Experiments find that NbO2 (I41/a, low-temperature tetragonal, along c, 298 K) has an electronic permittivity of 7.4.